Measured properties

Researchers measured LiNbO3 (rhombohedral, 3m, clamped, along c) and found that its static permittivity is 28.